Laboratory data

When NaCaAl(PO4)(OH)F2 (viitaniemiite) is measured, the unit cell is a = 5.457 Å, b = 7.151 Å, c = 6.836 Å.

Researchers measured Hf (hexagonal) and found that its unit cell is a = 3.2 Å.

When Mo2N (cubic, NaCl-type with 50% N vacancies) is measured, the unit cell is a = 4.163 Å.

Researchers measured Cu1.96S (djurleite) and found that its unit cell is a = 26.9 Å, b = 15.72 Å, c = 13.57 Å.

Researchers measured MgTl (Pm-3m, CsCl type, 298 K) and found that its unit cell is a = 3.64 Å.

Researchers measured ScFeZn5O8 (R-3m, (1,5)-type) and found that its unit cell is a = 3.267 Å, c = 57.21 Å.

When Ba(Fe0.92Co0.08)2As2 (tetragonal) is measured, the unit cell is c = 12.976 Å.

When NaAl11O17 (β-alumina, approximate, idealised formula of non-stoichiometric phase) is measured, the unit cell is c = 22.7 Å.

When Ti3Zn2O8 (ordered spinel) is measured, the unit cell is a = 8.395 Å.

When Y3Si5 (GdSi2 type, orthorhombic) is measured, the unit cell is a = 4.06 Å, b = 3.967 Å, c = 13.39 Å.

When Au2(SeO3)2(Se2O5) is measured, the unit cell is a = 20.344 Å, b = 4.13 Å, c = 13.254 Å.

When ErO(OH) (monoclinic) is measured, the unit cell is a = 5.93 Å, b = 3.62 Å, c = 4.27 Å.